[measured] LiCl (NaCl type): Schottky defect formation energy = 2.12 eV
[measured] KI (tabulated as vacancy formation enthalpy): Schottky defect formation energy = 2.2 eV
[measured] CdS (neutral vacancy pair): Schottky defect formation energy = 5.6 eV
[measured] KSCN (high-temperature phase): Schottky defect formation energy = 1.8 eV
[measured] NaCl (Fm-3m, rock-salt, approximate formation enthalpy): Schottky defect formation energy = 2.4 eV
[measured] LiF: Schottky defect formation energy = 2.68 eV
[measured] NaF (Fm-3m, rock salt, Schottky pair): Schottky defect formation energy = 2.4 eV
[measured] CsBr (per vacancy pair): Schottky defect formation energy = 2 eV
[measured] PbS (neutral vacancy pair): Schottky defect formation energy = 2.4 eV
[measured] KF (Fm-3m, rock salt): Schottky defect formation energy = 2.64 eV
[measured] KCl (Fm-3m, NaCl type): Schottky defect formation energy = 2.5 eV
[measured] LiF (twice Arrhenius slope, vacancy pairs neglected): Schottky defect formation energy = 2.45 eV
[measured] PbCl2: Schottky defect formation energy = 1.6 eV
[measured] KBr (683 to 953 K): Schottky defect formation energy = 2.4 eV
[measured] PbBr2 (333 to 603 K): Schottky defect formation energy = 1.44 eV